Laboratory data

Task: give the experimental result for Ge (298 K).
Answer: heat capacity 22.9 J/(mol K)

Task: give the experimental result for Fe0.947O (Fm-3m, wüstite, 298 K).
Answer: heat capacity 48.12 J/(mol K)

Q: What heat capacity has been measured for Si (298 K)?
A: 19.4 J/(mol K).

Task: give the experimental result for Mg2SiO4 (forsterite, 300 K).
Answer: heat capacity 119.1 J/(mol K)